compound, source, hole mobility [cm²/(V s)]
"GaAs (approximate, depends on doping and preparation)", experimental, 400
"Al0.75Ga0.25As0.06Sb0.94 (film, 4e+17 carriers per cm³, p-type, Be-doped, MBE-grown, 300 K)", experimental, 140